Task: give the experimental result for ZrSiO4 (at 589 nm, zircon, along c).
Answer: refractive index 1.98

Task: give the experimental result for CeAl3(PO4)2(OH)6 (at 589 nm, florencite, natural mineral, mixed rare earths, along c).
Answer: refractive index 1.705

Q: What refractive index has been measured for Al2(PO4)(VO4)(H2O)6 (at 589 nm, metaschoderite, middle principal value)?
A: 1.604.

Task: give the experimental result for ZnS (film, at 5000 nm).
Answer: refractive index 2.16

Task: give the experimental result for Na12Ca3Fe2(Si6O18)2 (Pnnm, at 589 nm, imandrite, middle principal value).
Answer: refractive index 1.608

Q: What refractive index has been measured for MnSiO3 (amorphous, at 589 nm, glass)?
A: 1.7.

Q: What refractive index has been measured for LiF (near infrared transmission peak)?
A: 1.35.

Q: What refractive index has been measured for S (film, at 589 nm)?
A: 1.93.